| formula | density [g/cm³], measured |
|---|---|
| Ta2B (tetragonal, theoretical density) | 15.21 |
| Mg2FeBO5 (ludwigite) | 3.6 |